Experimental results

composition	refractive index (experimental)
NaPO3 (at 589 nm, β, middle principal value)	1.51